Researchers measured AgSbS2 (Cc, at 640 nm, miargyrite, R2, higher of two polarisations) and found that its reflectance is 35.6 %.
Researchers measured MnO (Fm-3m, at 650 nm, halite structure) and found that its reflectance is 13.6 %.
Researchers measured Cu (film, at 10000 nm, freshly evaporated mirror coating, normal incidence) and found that its reflectance is 98.9 %.
When Ag3SbS3 (R3c, at 580 nm, pyrargyrite, R1, lower of two polarised reflectances) is measured, the reflectance is 26.4 %.